Table 1. Band gap of some solids
Material	Eg (eV)
niobium(IV) sulfide	0
CsCuS6	2.2